Measured properties

Measurements on Ag0.5Cd0.5 (304 K) yield a formation enthalpy of -7.74 kJ/mol.

By experiment, one obtains for Bi2(SO4)3 (298 K) a formation enthalpy of -2544.3 kJ/mol.

Measurements on OsO4 (298 K) yield a formation enthalpy of -393.98 kJ/mol.

Measurements on Ca2V2O7 (298 K) yield a formation enthalpy of -3083.4 kJ/mol.

Measurements on SiC (α, hexagonal, 298 K) yield a formation enthalpy of -71.55 kJ/mol.

By experiment, one obtains for GaAs (cubic, 298 K) a formation enthalpy of -74.1 kJ/mol.

Measurements on LiF yield a formation enthalpy of -612.96 kJ/mol.

By experiment, one obtains for PbTe (298 K) a formation enthalpy of -70.7 kJ/mol.

Measurements on Sb2S3 (298 K) yield a formation enthalpy of -160 kJ/mol.

Measurements on ReSi2 (298 K) yield a formation enthalpy of -90.3 kJ/mol.

Measurements on NdSe (derived from atomisation enthalpy, 298.15 K) yield a formation enthalpy of -409.9 kJ/mol.

By experiment, one obtains for ZrCl4 (293 K) a formation enthalpy of -970 kJ/mol.

By experiment, one obtains for Mg3N2 a formation enthalpy of -463 kJ/mol.

By experiment, one obtains for CdTe (ZnS type, 298 K) a formation enthalpy of -102.5 kJ/mol.

By experiment, one obtains for Na2O2 a formation enthalpy of -521 kJ/mol.

By experiment, one obtains for TaCl3 a formation enthalpy of -540 kJ/mol.